Laboratory data

By experiment, one obtains for Co (at 2480 nm, in the basal plane) a refractive index of 5.17.

Measurements on KAlSi3O8 (at 589 nm, adularia, natural, 90.5 mol% Or, 8.3% Ab, middle principal value) yield a refractive index of 1.5228.

Measurements on Be2SiO4 (R-3, at 589 nm, phenacite, along c) yield a refractive index of 1.67.

Measurements on H2O (ice, average index) yield a refractive index of 1.31.

By experiment, one obtains for Mg3Si2O5(OH)4 (at 589 nm, clinochrysotile, greatest principal value) a refractive index of 1.57.

By experiment, one obtains for CaF2 (at 1400 nm, 293 K) a refractive index of 1.4267.

Measurements on PbS (Fm-3m, NaCl type) yield a refractive index of 3.7.

By experiment, one obtains for Mn9Zn6Sb2Si4O28 (P-1, at 589 nm, yeatmanite, middle principal value) a refractive index of 1.895.

By experiment, one obtains for TiO1.70 (film, at 632.8 nm, ALD at 80 C, as deposited) a refractive index of 2.21.

Measurements on Mg2SiO4 (at 589 nm, single value for anisotropic crystal) yield a refractive index of 1.65.

By experiment, one obtains for LiNbO3 (at 4200 nm, in the basal plane) a refractive index of 2.1193.

Measurements on TiO2 (amorphous, film, at 1550 nm) yield a refractive index of 2.44.

By experiment, one obtains for KH2PO4 (tetragonal, along c) a refractive index of 1.466.

Measurements on NaClO3 (at 589 nm, cubic, 293 K) yield a refractive index of 1.515.

Measurements on CdTe (F-43m, at 550 nm, zincblende) yield a refractive index of 3.106.

By experiment, one obtains for Na4P2O7(H2O)10 (at 535 nm, monoclinic, greatest principal value) a refractive index of 1.4629.

Measurements on Na2H2P2O7(H2O)6 (at 589 nm, middle principal value) yield a refractive index of 1.4645.

Measurements on HfO2 (film, at 800 nm, polycrystalline film) yield a refractive index of 2.028.

By experiment, one obtains for Mg3B2O6 (at 589 nm, kotoite, single tabulated index) a refractive index of 1.653.

By experiment, one obtains for VO(OH)2 (at 589 nm, least principal value) a refractive index of 1.81.

By experiment, one obtains for Si a refractive index of 3.46.

Measurements on Au (at 690 nm, 298 K) yield a refractive index of 0.16.

Measurements on CdS (wurtzite, 298 K) yield a refractive index of 2.51.

Measurements on Hg2OCl2 (at 589 nm, middle principal value) yield a refractive index of 2.21.